Measured properties

[lab-measured] RbTiOPO4 (at 1064 nm, orthorhombic, middle principal value, 293 K): refractive index = 1.773
[lab-measured] KHSO4 (Pbca, at 550 nm, mercallite, least principal value): refractive index = 1.445
[lab-measured] TeO2 (Pbca, at 589 nm, tellurite, greatest principal value): refractive index = 2.35
[lab-measured] SiO2 (at 589 nm, low-tridymite, synthetic, least principal value): refractive index = 1.469
[lab-measured] InP (at 299792 nm, at 1 THz, Ir-doped): refractive index = 3.509
[lab-measured] C (Fd-3m, diamond, approximate, visible light): refractive index = 2.4
[lab-measured] CaCO3 (R-3c, at 410 nm, calcite, in the basal plane, 291 K): refractive index = 1.6801
[lab-measured] YVO4 (doped with 1 at.% Nd, along c, 298 K): refractive index = 2.17